Measured properties

According to lab measurements, Al63Cu24Fe13 (powder, icosahedral quasicrystal, third-order Birch-Murnaghan EOS fit, 298 K) has a bulk modulus of 110 GPa.

According to lab measurements, Si (clathrate Si136, uncertainty 5 GPa, 298 K) has a bulk modulus of 90 GPa.

According to lab measurements, SnO2 (P42/mnm, rutile, K' fixed at 7) has a bulk modulus of 218 GPa.

In the laboratory, LiBr (Fm-3m, NaCl structure, Murnaghan fit to 45 kbar) shows a bulk modulus of 24 GPa.